Measured properties

compound & method & thermal conductivity [W/(m K)] \\
\hline
Pt (373 K) & experiment & 72.5 \\
CaO (ceramic, approximate, 673 K) & experiment & 9 \\
HfC (1873 K) & experiment & 30 \\
TiC0.95 (95 K) & experiment & 28 \\
Te (along c, 273.2 K) & experiment & 3.6 \\
AlN (ceramic, typical value, package substrate ceramic) & experiment & 200 \\
Dy2Zr2O7 (Fm-3m, ceramic, fluorite, corrected for 2-5% porosity, 293 K) & experiment & 1.46 \\
Cr3Si (293 K) & experiment & 36.4 \\
ZnSb (p-type thermoelectric material, 473 K) & experiment & 1.6 \\
W (1773 K) & experiment & 101 \\
C (monolayer, graphene, approximate, supported on amorphous SiO2, in the basal plane) & experiment & 600 \\
C (graphite, Acheson (artificial) graphite, 273 K) & experiment & 175 \\
Ni (373 K) & experiment & 90 \\
C (diamond, Type IIa, nitrogen-free, 293 K) & experiment & 2600 \\
Pb (typical value, moderate temperatures) & experiment & 35.3 \\
V (673 K) & experiment & 34.1 \\
C (Fd-3m, diamond, type IIa, 700 K) & experiment & 800 \\
AgCl (Fm-3m, rocksalt, 124 K) & experiment & 2.4 \\
Pu (monoclinic) & experiment & 6.74 \\
W (298 K) & experiment & 172.3 \\
Zn (200 K) & experiment & 123 \\
Al2O3 (R-3c, ceramic, α, purity >99.9 wt%, 298 K) & experiment & 38.9 \\
UN (cubic, 300 to 700 K) & experiment & 18 \\
AlN (P63mc, wurtzite, 298 K) & experiment & 270 \\